Cu₂HgGeS₄
Band gap: 1.6 eV

Cs₄GeP₄S₁₂
Band gap: 3.1 eV

V₁₁Ge₈
Band gap: 0 eV

EuCdGeSe₄
Band gap: 2.25 eV

Rb₂Ag₂GeSe₄
Band gap: 1.83 eV

barium digermanide (BaGe₂)
Band gap: 1.0 eV